Experimental results

## Tl2GeSe3 (triclinic)
Measured results
unit cell: a = 6.925 Å, b = 6.934 Å, c = 8.771 Å

## ZnSb2O4 (P42/mbc, schafarzikite type)
Measured results
unit cell: a = 8.527 Å, c = 5.942 Å

## Cu3Se2 (Cu3Se2 type, tP10)
Measured results
unit cell: a = 6.406 Å, c = 4.279 Å

## Ag2BaGeS4 (tetragonal)
Measured results
unit cell: c = 8.021 Å

## MnO (Fm-3m, powder, NaCl structure, chemical unit cell)
Measured results
unit cell: a = 4.43 Å

## Yb4Th5S16 (monoclinic, B-centred cell)
Measured results
unit cell: a = 15.89 Å, b = 10.1 Å, c = 13.2 Å

## Fe2GaO4 (Fd-3m, spinel)
Measured results
unit cell: a = 8.368 Å

## Cs2NaMnF6 (Fm-3m, cubic elpasolite, high-pressure form)
Measured results
unit cell: a = 8.762 Å

## LaNiO3 (pseudocubic, pseudocubic cell)
Measured results
unit cell: a = 3.83 Å

## Nd0.5U0.5O2.084 (powder, UO2 type, nominal composition, heated in air at 1000 C)
Measured results
unit cell: a = 5.445 Å

## Al (fcc)
Measured results
unit cell: a = 4.032 Å

## CrP (MnP type, orthorhombic A axis, corresponds to hexagonal c)
Measured results
unit cell: a = 5.36 Å

## Ga2Tb (P6/mmm, AlB2 type)
Measured results
unit cell: a = 4.209 Å, c = 4.095 Å

## HfS2 (P-3m1, CdI2 type)
Measured results
unit cell: a = 3.625 Å, c = 5.846 Å

## (NH4)2FeF5 (α, 298 K)
Measured results
unit cell: a = 7.622 Å, c = 10.417 Å

## MnF2 (rutile)
Measured results
unit cell: a = 4.875 Å, c = 3.291 Å